Laboratory data

| formula | work function [eV], lab-measured |
|---|---|
| Mo (average of many determinations) | 4.3 |
| W ((110) face, extrapolated to 0 K from 1845-2136 K) | 4.9 |
| TiO2 | 5.4 |
| SnO2 (film, 20% Mg-doped, spin-coated) | 5.5 |
| Pd | 5 |
| K (polycrystal or average over low-index faces) | 2.3 |
| W ((610) face) | 4.3 |
| W (approximate value, pure surface) | 4.5 |